Reported measurements

Researchers measured CrF3 (298 K) and found that its heat capacity is 79 J/(mol K).
Researchers measured PbSO4 (318 K) and found that its heat capacity is 106 J/(mol K).
Researchers measured InP (cubic, 273 K) and found that its heat capacity is 45 J/(mol K).
Researchers measured HgS (273 K) and found that its heat capacity is 49 J/(mol K).
Researchers measured ZnS (Raytheon standard grade) and found that its heat capacity is 46 J/(mol K).
Researchers measured Mg (278 K) and found that its heat capacity is 24 J/(mol K).
When BN (F-43m, zinc blende, approximate, 300 K) is measured, the heat capacity is 15 J/(mol K).
When HgSe (F-43m, α, zincblende, weighted average of three measurements, 298.15 K) is measured, the heat capacity is 54 J/(mol K).
Researchers measured CdCO3 (R-3c, G0_2 (calcite type), 298.15 K) and found that its heat capacity is 82 J/(mol K).
When Sn (298 K) is measured, the heat capacity is 27 J/(mol K).
When MnSO4 (298 K) is measured, the heat capacity is 100 J/(mol K).
Researchers measured C (Fd-3m, diamond, 298 K) and found that its heat capacity is 6 J/(mol K).
Researchers measured Zr (mean value, about room temperature to 100 C) and found that its heat capacity is 25 J/(mol K).
When Ti (hexagonal, 293 K) is measured, the heat capacity is 25 J/(mol K).
Researchers measured NH4I (from polynomial fit to data, 298.15 K) and found that its heat capacity is 82 J/(mol K).
When S (β (monoclinic), 298 K) is measured, the heat capacity is 24 J/(mol K).